Task: give the experimental result for Sn (I41/amd, white).
Answer: standard entropy 51 J/(mol K)

Task: give the experimental result for BiK3 (298 K).
Answer: standard entropy 198 J/(mol K)

Q: What standard entropy has been measured for NbO (298 K)?
A: 50 J/(mol K).

Task: give the experimental result for CaTiSiO5 (titanite, 298.15 K).
Answer: standard entropy 131 J/(mol K)

Q: What standard entropy has been measured for W2C (298 K)?
A: 73 J/(mol K).

Task: give the experimental result for NaAl3Si3O10(OH)2 (paragonite, Al/Si disordered, 298.15 K).
Answer: standard entropy 296 J/(mol K)

Q: What standard entropy has been measured for As (R-3m, gray, 298 K)?
A: 35 J/(mol K).

Task: give the experimental result for KH2AsO4 (tetragonal).
Answer: standard entropy 155 J/(mol K)

Task: give the experimental result for KCl (sylvite, 298.15 K).
Answer: standard entropy 83 J/(mol K)

Q: What standard entropy has been measured for NaAlSi3O8 (high albite, 298.15 K)?
A: 224 J/(mol K).

Task: give the experimental result for Al2SiO5 (sillimanite, 298.15 K).
Answer: standard entropy 95 J/(mol K)

Task: give the experimental result for RbCl.
Answer: standard entropy 95 J/(mol K)

Task: give the experimental result for Ru (hcp, 298 K).
Answer: standard entropy 29 J/(mol K)

Q: What standard entropy has been measured for PdO2(H2O)2 (amorphous)?
A: 113 J/(mol K).

Q: What standard entropy has been measured for AuCl3 (298 K)?
A: 162 J/(mol K).

Task: give the experimental result for Ti7O13 (298 K).
Answer: standard entropy 357 J/(mol K)

Task: give the experimental result for PbCl2 (Pnma, C23, 298 K).
Answer: standard entropy 136 J/(mol K)

Task: give the experimental result for Mn(IO3)2.
Answer: standard entropy 264 J/(mol K)

Task: give the experimental result for NH4Al(SO4)2(H2O)12 (298.15 K).
Answer: standard entropy 697 J/(mol K)

Task: give the experimental result for CoSb (hexagonal, 298 K).
Answer: standard entropy 71 J/(mol K)

Q: What standard entropy has been measured for Ca3(PO4)2 (α, 298 K)?
A: 241 J/(mol K).

Q: What standard entropy has been measured for MgCl2 (chlormagnesite, 298.15 K)?
A: 90 J/(mol K).

Task: give the experimental result for Zn2SiO4 (298 K).
Answer: standard entropy 131 J/(mol K)

Task: give the experimental result for Ba(OH)2(H2O)8 (298 K).
Answer: standard entropy 427 J/(mol K)

Task: give the experimental result for B (amorphous, 298 K).
Answer: standard entropy 6.5 J/(mol K)

Task: give the experimental result for CaSO3(H2O)2 (298 K).
Answer: standard entropy 184 J/(mol K)

Q: What standard entropy has been measured for Gd2(SO4)3(H2O)8 (monoclinic, 298 K)?
A: 652 J/(mol K).

Q: What standard entropy has been measured for MnB (298 K)?
A: 32 J/(mol K).

Task: give the experimental result for Al2O3(H2O)3 (gibbsite/bayerite, 298.15 K).
Answer: standard entropy 137 J/(mol K)

Q: What standard entropy has been measured for Fe2O3 (haematite, 298 K)?
A: 87 J/(mol K).

Task: give the experimental result for Ag2S (alpha, orthorhombic, 298 K).
Answer: standard entropy 144 J/(mol K)

Q: What standard entropy has been measured for Sn (β, 298.15 K)?
A: 52 J/(mol K).